Mg (293 K) was studied experimentally, and its resistivity equals 4.4 μΩ cm.
As measured, Sn (Fd-3m, α (gray tin, diamond cubic), approximate value) is found to have a resistivity of 300 μΩ cm.
As measured, Cu0.480Ni0.520 (polycrystal, 350 K) is found to have a resistivity of 49.73 μΩ cm.
Ni (293 K) was studied experimentally, and its resistivity equals 6.8 μΩ cm.
As measured, Zn (373 K) is found to have a resistivity of 7.95 μΩ cm.
Zr (ideal, residual resistivity subtracted, 160 K) was studied experimentally, and its resistivity equals 19.3 μΩ cm.
YBa2Cu3O7 (in the basal plane, 300 K) was studied experimentally, and its resistivity equals 110 μΩ cm.
Rb (electrical conductivity, 298 K) was studied experimentally, and its resistivity equals 12.5 μΩ cm.